- SrTi2O4 (powder, K2NiF4 type, orthorhombically distorted): unit cell (lab-measured) a = 3.89 Å, b = 3.98 Å, c = 12.76 Å
- CdS (β): unit cell (lab-measured) a = 5.818 Å
- CdTb6Si2S14 (hexagonal): unit cell (lab-measured) a = 9.874 Å, c = 5.603 Å
- Na2Rb0.5Cs0.5C60 (fcc): unit cell (lab-measured) a = 14.148 Å
- Al2O3 (χ, orthohexagonal cell, from gibbsite): unit cell (lab-measured) a = 9.64 Å
- Ag4Hf(S2O7)4: unit cell (lab-measured) a = 18.266 Å, b = 7.045 Å, c = 19.773 Å
- KHoS2 (R-3m, α-NaFeO2 type): unit cell (lab-measured) a = 4.009 Å, c = 21.8 Å
- FeO (Fm-3m, NaCl type): unit cell (lab-measured) a = 4.28 Å
- Ca(Co0.5Re0.5)O3 (perovskite type, orthorhombic): unit cell (lab-measured) a = 5.46 Å, b = 7.71 Å, c = 5.58 Å
- H2O (Pn-3m, ice VII, quenched, at atmospheric pressure, 100 K): unit cell (lab-measured) a = 3.41 Å
- ErMnO3 (P63cm, hexagonal): unit cell (lab-measured) a = 6.115 Å, c = 11.41 Å
- Co2VSn (Fm-3m, L2_1 Heusler): unit cell (lab-measured) a = 5.96 Å
- LuGaCuO4 (R-3m, (1,1)-type): unit cell (lab-measured) a = 3.443 Å
- Ca(OH)2 (P-3m1, Cd(OH)2 type, 133 K): unit cell (lab-measured) a = 3.586 Å, c = 4.88 Å
- Ca3SiO5 (R3m, pseudo-rhombohedral, hexagonal cell): unit cell (lab-measured) a = 7 Å, c = 25 Å
- Pb3Bi2S6 (lillianite, orthorhombic, natural mineral): unit cell (lab-measured) a = 13.535 Å
- SeCl4 (β): unit cell (lab-measured) a = 16.548 Å, b = 9.81 Å, c = 15.029 Å
- Fe3B0.8C0.2 (cementite type): unit cell (lab-measured) a = 5.405 Å, b = 6.668 Å, c = 4.45 Å
- TlBa2CuO5 (P4/mmm, O5-delta): unit cell (lab-measured) a = 3.859 Å
- Hg4N2(SO4)(H2O) (F-43m, mosesite): unit cell (lab-measured) a = 9.503 Å
- Ti4O7 (γ, triclinic cell, 298 K): unit cell (lab-measured) b = 7.133 Å
- Ni3Ti (η, hexagonal): unit cell (lab-measured) a = 5.11 Å, c = 8.3 Å
- CuF2(H2O)2 (monoclinic, 298 K): unit cell (lab-measured) a = 6.416 Å, b = 7.397 Å, c = 3.301 Å
- CsI (CsCl type): unit cell (lab-measured) a = 4.571 Å
- SmBa2Cu3O7 (orthorhombic): unit cell (lab-measured) c = 11.72 Å
- NaWO3 (perovskite): unit cell (lab-measured) a = 3.862 Å
- Rb2Mn2(SO4)3 (P213, langbeinite): unit cell (lab-measured) a = 10.218 Å
- MnS (zincblende): unit cell (lab-measured) a = 5.611 Å
- HfSSe (P-3m1, CdI2 type): unit cell (lab-measured) c = 6.061 Å
- PrIr4P9Ge3 (Im-3, filled skutterudite): unit cell (lab-measured) a = 8.2 Å
- B(OH)3 (sassolite): unit cell (lab-measured) a = 7.04 Å, b = 7.05 Å, c = 6.58 Å
- Cu3BiS3 (high wittichenite, 623 K): unit cell (lab-measured) a = 7.66 Å, b = 10.49 Å, c = 6.71 Å